Measured properties

When CaAl2Si4O12(H2O)6 (chabazite, intrinsic diffusion, slightly dehydrated crystal, for H2O) is measured, the activation energy of diffusion is 28 kJ/mol. Researchers measured Cu2O (for Cu, 1073 to 1323 K) and found that its activation energy of diffusion is 151.1 kJ/mol. When Nb (chemical diffusion, dilute solute, for C, 1873 to 2373 K) is measured, the activation energy of diffusion is 159.1 kJ/mol. When U0.59Zr0.41 (polycrystal, for U, 1173 to 1338 K) is measured, the activation energy of diffusion is 245.3 kJ/mol. When Ti0.821Mn0.179 (for Ti) is measured, the activation energy of diffusion is 176.3 kJ/mol. Researchers measured Al0.9827Zn0.0173 (polycrystal, for Zn, 613 to 893 K) and found that its activation energy of diffusion is 116.7 kJ/mol. Researchers measured Nb (polycrystal, for Ru, 2026 to 2342 K) and found that its activation energy of diffusion is 460.1 kJ/mol. Researchers measured InAs (for Sn, 900 to 1200 K) and found that its activation energy of diffusion is 113 kJ/mol. When Fe (Fm-3m, austenite (fcc), for C) is measured, the activation energy of diffusion is 135.7 kJ/mol. Researchers measured Na (first of two exponential terms, for Na, 195 to 371 K) and found that its activation energy of diffusion is 35.7 kJ/mol. When CeO2 (for O, 1123 to 1423 K) is measured, the activation energy of diffusion is 103.8 kJ/mol. Researchers measured SiO2 (amorphous, molecular water, from profiles via diffusion-reaction model, for H2O, 473 to 1473 K) and found that its activation energy of diffusion is 70 kJ/mol. Researchers measured MgAl2O4 (spinel, intrinsic, for O) and found that its activation energy of diffusion is 439 kJ/mol. When Ag0.92Au0.08 (110mAg tracer, for Ag, 927 to 1218 K) is measured, the activation energy of diffusion is 187.5 kJ/mol. Researchers measured Li (for Hg, 328 to 448 K) and found that its activation energy of diffusion is 59.4 kJ/mol. Researchers measured Ti (β, for H, 793 to 1113 K) and found that its activation energy of diffusion is 27.6 kJ/mol. When Hf (α, host contains 3% Zr, for Al, 1023 to 1173 K) is measured, the activation energy of diffusion is 357 kJ/mol. Researchers measured Ta (polycrystal, for Ta, 1523 to 2493 K) and found that its activation energy of diffusion is 413.2 kJ/mol. Researchers measured Fe0.81Cr0.19 (polycrystal, for Cr, 1073 to 1673 K) and found that its activation energy of diffusion is 216.9 kJ/mol. Researchers measured Li (for In, 348 to 443 K) and found that its activation energy of diffusion is 66.4 kJ/mol. When Ni0.507Co0.493 (for Co, 1383 to 1592 K) is measured, the activation energy of diffusion is 250.4 kJ/mol. When Ti (β, high-temperature term of two-exponential fit, for Mo, 1170 to 1900 K) is measured, the activation energy of diffusion is 272 kJ/mol. When Ti (α, for H, 883 to 1173 K) is measured, the activation energy of diffusion is 61.4 kJ/mol. Researchers measured Co (polycrystal, paramagnetic range, for S, 1423 to 1523 K) and found that its activation energy of diffusion is 226.1 kJ/mol. When Fe97Co3 (polycrystal, bcc, ferromagnetic, for Co, 903 to 1023 K) is measured, the activation energy of diffusion is 266.3 kJ/mol. Researchers measured Ge (for Ge, 1003 to 1189 K) and found that its activation energy of diffusion is 290.6 kJ/mol. When Sn (for Hg, 447 to 496 K) is measured, the activation energy of diffusion is 105.9 kJ/mol. Researchers measured Na (bcc, monovacancy term of two-exponential fit, for Na) and found that its activation energy of diffusion is 35.2 kJ/mol. When Ni (for H, 573 to 1073 K) is measured, the activation energy of diffusion is 44.1 kJ/mol. When SiO2 (quartz, for Ti) is measured, the activation energy of diffusion is 273 kJ/mol. Researchers measured Ni (dilute, for Pt) and found that its activation energy of diffusion is 287 kJ/mol. When Ag0.957Ge0.043 (polycrystal, for Ag, 973 to 1123 K) is measured, the activation energy of diffusion is 186.3 kJ/mol.